Laboratory data

compound & method & unit cell \\
\hline
Ba0.5Sr0.5TiO3 (cubic) & experiment & a = 3.947 Å \\
CdMo6Cl14 (Pn-3) & experiment & a = 12.67 Å \\
MoPt2 (MoPt2 type (oI6)) & experiment & a = 2.748 Å, b = 8.238 Å, c = 3.915 Å \\
(NH4)3Ir(NO2)6 & experiment & a = 10.75 Å \\
Ta3O7F (orthorhombic) & experiment & b = 3.935 Å \\
PdBe5 (PdBe5 type) & experiment & a = 5.969 Å \\
Cu4Ti (orthorhombic) & experiment & a = 4.53 Å, b = 4.342 Å, c = 12.93 Å \\
LiGaO2 (R-3m, α, trigonal) & experiment & a = 2.911 Å, c = 14.47 Å \\
NdFeSi (P4/nmm, PbFCl type) & experiment & a = 4.057 Å, c = 6.893 Å \\
ZnIn2S4 (polytype XIIb) & experiment & a = 3.85 Å, c = 148.08 Å \\
Er1.2Pr0.8Co13Mn4 (P63/mmc, Th2Ni17 type) & experiment & a = 8.408 Å, c = 8.246 Å \\
Ba(Fe0.5Nb0.5)O3 (ceramic, monoclinic, 298 K) & experiment & a = 4.034 Å, b = 4.073 Å \\
InN & experiment & c = 5.71 Å \\
Fe75Al20Co5 (Pm-3m, B2, quenched, then annealed 100 h at 650 K) & experiment & a = 2.89 Å \\
NaSi4O8(OH)(H2O)4 (I41/amd, powder, RUB-18, synthetic) & experiment & a = 7.328 Å, c = 44.319 Å \\
SiO2 (silicalite, orthorhombic) & experiment & a = 20.07 Å, b = 19.92 Å, c = 13.42 Å \\
Cs11Rb2O3 (223 K) & experiment & a = 42.311 Å, b = 9.194 Å, c = 24.156 Å \\
Ce7O12 (R-3, Pr7O12 type, hexagonal axes) & experiment & a = 10.37 Å, c = 9.67 Å \\
Nb2Al (P42/mnm, Nb2Al type) & experiment & a = 9.957 Å, c = 5.167 Å \\
TlAl(SO4)2(H2O)12 (alum (H4_13)) & experiment & a = 12.23 Å \\
UAl8Fe4 (I4/mmm, ThMn12 type) & experiment & c = 5.036 Å \\
NiTe (P63/mmc, powder, NiAs type) & experiment & c = 5.376 Å \\
ZrSiTe (tetragonal) & experiment & a = 3.697 Å \\
Sn (β (white tin), body-centred tetragonal) & experiment & a = 5.831 Å, c = 3.181 Å \\
RbCuF3 (I4/mcm, tetragonal distorted perovskite) & experiment & a = 6.001 Å, c = 7.894 Å \\
YBa2Cu3O7 (oxygen content given only as 7-δ) & experiment & a = 3.82 Å, b = 3.89 Å, c = 11.67 Å \\
Al2O3 (R-3c, sapphire, 298 K) & experiment & a = 4.758 Å, c = 12.991 Å \\
W (Im-3m, bcc α-W) & experiment & a = 3.168 Å \\
Pb4SO4(CO3)2(OH)2 (leadhillite) & experiment & a = 9.08 Å, b = 20.76 Å, c = 11.56 Å \\
Ba2AmPaO6 (ordered perovskite) & experiment & a = 8.793 Å \\
CaSO4(H2O)2 (gypsum) & experiment & a = 6.284 Å, b = 15.208 Å, c = 5.678 Å \\
InAs (cubic) & experiment & a = 6.04 Å \\